TiC (5% porosity) by measurement -> Young's modulus 462 GPa
HfC (2323 K) by measurement -> Young's modulus 324 GPa